compound	refractive index (measured)
SnO2 (at 589 nm, cassiterite, least principal value)	2
Na2HPO4(H2O)12 (monoclinic, single listed value)	1.4
NH4Ce(SO4)2 (at 589 nm, prepared from aqueous solution, least principal value)	1.6
BaTiO3 (at 630 nm, 4mm, along c)	2.4
MgAl6O10 (at 589 nm, spinel, synthetic, MgO.3Al2O3)	1.7
Fe (at 476.8 nm)	2.3
Tl2Zn(SO4)2(H2O)6 (at 589 nm, greatest principal value)	1.6
HgS (at 1000 nm, rhombohedral, along c)	3
ZnGeP2 (at 2000 nm, wavelength approximate, in the basal plane)	3.1
CaCO3(H2O) (monohydrocalcite, along c)	1.5
InP	3.4
CaZnAsO4(OH) (at 589 nm, austinite, middle principal value)	1.8
Mg9B2O12(H2O)8 (P-1, at 589 nm, wightmanite, least principal value)	1.6
MnO (manganosite)	2.2
Cu(UO2)2(AsO4)2(H2O)8 (at 589 nm, metazeunerite)	1.6
Na2SiO3(H2O)9 (Ibca, at 589 nm, orthorhombic, least principal value)	1.5